According to lab measurements, Mn2Ge0.12Sb0.88 (approximate) has a Curie temperature of 340 K. According to lab measurements, Fe0.568Ni0.432 has a Curie temperature of 713 K. According to lab measurements, Gd2Fe17 (P63/mmc, hexagonal) has a Curie temperature of 475 K. According to lab measurements, (Cr0.95Mn0.05)2GeC has a Curie temperature of 75 K. In the laboratory, Ni (crystalline, from critical-exponent analysis) shows a Curie temperature of 629 K. In the laboratory, FeBO3 shows a Curie temperature of 352 K. In the laboratory, Cu0.45Ni0.55 (quenched) shows a Curie temperature of 134 K. In the laboratory, La0.67Ca0.33MnO3 shows a Curie temperature of 240 K.